Laboratory data

compound & method & linear thermal expansion coefficient [10⁻⁶/K] \\
\hline
Al (99.5% purity, 293 to 373 K) & experiment & 24 \\
Mg (polycrystal, >99% pure, annealed, 298 K) & experiment & 27 \\
Al2SiO5 (sillimanite, along b, 573 to 1173 K) & experiment & 7.6 \\
SiO2 (amorphous, fused silica, mean, range labelled 30/70) & experiment & 0.54 \\